{"formula": "HoNi2B2C (onset of commensurate antiferromagnetic order; incommensurate magnetic order persists up to about 8 K)", "source": "measured", "Néel temperature [K]": 5.2}
{"formula": "CaMn2O4 (Pbcm, orthorhombic)", "source": "measured", "Néel temperature [K]": 225}
{"formula": "CsCuCl3", "source": "measured", "Néel temperature [K]": 10.3}
{"formula": "CoO (rock-salt)", "source": "measured", "Néel temperature [K]": 292}
{"formula": "MnO2 (P42/mnm, β, rutile type, helical magnetic order)", "source": "measured", "Néel temperature [K]": 92}
{"formula": "BiCrO3 (approximate onset of weak ferrimagnetic ordering, bulk and thin film)", "source": "measured", "Néel temperature [K]": 120}
{"formula": "NiWO4", "source": "measured", "Néel temperature [K]": 67}
{"formula": "Nd (double hcp (α), listed as special)", "source": "measured", "Néel temperature [K]": 19}
{"formula": "CoRh2O4", "source": "measured", "Néel temperature [K]": 27}
{"formula": "La0.5Ca0.5Mn0.99Fe0.01O3 (1% Fe-57 doped, zero field)", "source": "measured", "Néel temperature [K]": 139}
{"formula": "La2CuO4 (stoichiometric sample, maximum value)", "source": "measured", "Néel temperature [K]": 317}
{"formula": "Fe2O3 (α, called Curie temperature in source; paramagnetic above)", "source": "measured", "Néel temperature [K]": 956}
{"formula": "Tb (helical order)", "source": "measured", "Néel temperature [K]": 229}
{"formula": "SrCo0.5Mn0.5O3", "source": "measured", "Néel temperature [K]": 34}
{"formula": "Nd (ordering of hexagonal sites)", "source": "measured", "Néel temperature [K]": 19}
{"formula": "BaCrF5 (P212121, orthorhombic)", "source": "measured", "Néel temperature [K]": 3.4}
{"formula": "RbMnCl3 (hexagonal)", "source": "measured", "Néel temperature [K]": 94.6}
{"formula": "Sm0.5Ca0.5MnO3 (Pnma, polycrystal, bulk sample, CE-type ordering, charge ordered below 270 K)", "source": "measured", "Néel temperature [K]": 170}
{"formula": "Nd(OH)3 (P63/m)", "source": "measured", "Néel temperature [K]": 0.265}
{"formula": "CoTiO3 (R-3, ilmenite)", "source": "measured", "Néel temperature [K]": 36}
{"formula": "CeTe (Fm-3m, NaCl type)", "source": "measured", "Néel temperature [K]": 2.15}
{"formula": "CoGeO3 (Pbca, powder, orthopyroxene)", "source": "measured", "Néel temperature [K]": 34}
{"formula": "MnO2 (α, bulk)", "source": "measured", "Néel temperature [K]": 24.5}
{"formula": "CeIr(In0.925Cd0.075)5 (approximate value)", "source": "measured", "Néel temperature [K]": 2.5}